By experiment, one obtains for ZnO (at 3390 nm, hexagonal, along c) a refractive index of 1.916.
Measurements on AlAs (approximate) yield a refractive index of 3.1.
By experiment, one obtains for SiO2 (amorphous, at 589 nm, vitreous silica, unirradiated) a refractive index of 1.4589.
By experiment, one obtains for Fe2O3 (R-3c, at 589 nm, hematite, along extraordinary) a refractive index of 2.94.
Measurements on Fe2(TeO3)2(SO4)(H2O)3 (Pnma, at 589 nm, poughite, greatest principal value) yield a refractive index of 1.99.
By experiment, one obtains for MgCO3 (at 589 nm, magnesite, least principal value) a refractive index of 1.515.
By experiment, one obtains for SrSO4 (at 589 nm, celestine, greatest principal value, 823 K) a refractive index of 1.6203.
By experiment, one obtains for KH2PO4 (at 546 nm, paraelectric, point group -42m, in the basal plane) a refractive index of 1.51.